{"formula": "Ce (Fm-3m, α, 24 K)", "source": "measured", "resistivity [μΩ cm]": 3}
{"formula": "Na (conductivity, 293 K)", "source": "measured", "resistivity [μΩ cm]": 4.5}
{"formula": "Tl (hexagonal, mean over crystal directions, 273 K)", "source": "measured", "resistivity [μΩ cm]": 15}
{"formula": "Ni (ideal part, residual resistivity excluded, 273 K)", "source": "measured", "resistivity [μΩ cm]": 6.6}
{"formula": "Y (P63/mmc, hcp, 293 K)", "source": "measured", "resistivity [μΩ cm]": 57}
{"formula": "Ni (fcc)", "source": "measured", "resistivity [μΩ cm]": 6.1}
{"formula": "Na (cubic, purest metal, from measured resistivity-temperature coefficient product, 273 K)", "source": "measured", "resistivity [μΩ cm]": 4.2}
{"formula": "Pt (bulk)", "source": "measured", "resistivity [μΩ cm]": 10}
{"formula": "ZrC0.70 (298 K)", "source": "measured", "resistivity [μΩ cm]": 155}
{"formula": "TaN (1753 K)", "source": "measured", "resistivity [μΩ cm]": 104}
{"formula": "Be (printed as electrical conductivity, 273 K)", "source": "measured", "resistivity [μΩ cm]": 2.8}
{"formula": "TiC (ceramic, 1073 K)", "source": "measured", "resistivity [μΩ cm]": 120}
{"formula": "Cu (polycrystal, annealed, 293 K)", "source": "measured", "resistivity [μΩ cm]": 1.7}
{"formula": "Mo (near 273 K (temperature printed as 237 K))", "source": "measured", "resistivity [μΩ cm]": 5}
{"formula": "Fe3Si (Fm-3m, BiF3 type)", "source": "measured", "resistivity [μΩ cm]": 130}
{"formula": "YbNi4P2 (Bridgman-grown, Kondo lattice, along c, 300 K)", "source": "measured", "resistivity [μΩ cm]": 90}
{"formula": "Cu0.9892Ni0.0108 (273 K)", "source": "measured", "resistivity [μΩ cm]": 2.7}
{"formula": "Cu0.9513Zn0.0487 (293 K)", "source": "measured", "resistivity [μΩ cm]": 2.9}
{"formula": "Bi2Sr2CaCu2O8 (Bi-2212, annealed at 745 C in 1000 mbar O2, 300 K)", "source": "measured", "resistivity [μΩ cm]": 178}
{"formula": "Gd (at normal temperature, along a)", "source": "measured", "resistivity [μΩ cm]": 135}
{"formula": "W (conductivity, commercial purity, 298 K)", "source": "measured", "resistivity [μΩ cm]": 5.7}
{"formula": "SNBr0.4 (conductivity along chain axis, average of five samples, along b, 300 K)", "source": "measured", "resistivity [μΩ cm]": 26}
{"formula": "Pd (600 K)", "source": "measured", "resistivity [μΩ cm]": 21}
{"formula": "Er (ideal, residual resistivity subtracted, 295 K)", "source": "measured", "resistivity [μΩ cm]": 81}